{"formula": "TbP (powder, cubic)", "source": "measured", "Néel temperature [K]": 8}
{"formula": "La1.67Sr0.33NiO4 (spin ordering below charge ordering at 240 K)", "source": "measured", "Néel temperature [K]": 180}